Nb2N
Energy gap: 0 eV

Zn2NF
Energy gap: 2.8 eV